By experiment, one obtains for MgO ((100) face, 6.6 nm Ag particles, with Ag, 300 K) a work of adhesion of 0.3 J/m².